Measured properties

According to lab measurements, BaCoFe6O11 (R-3m, Y-type hexagonal ferrite) has a density of 5.35 g/cm³. According to lab measurements, Ni0.9551Cr0.0449 (furnace-cooled from 1273 K, 293 K) has a density of 8.92 g/cm³.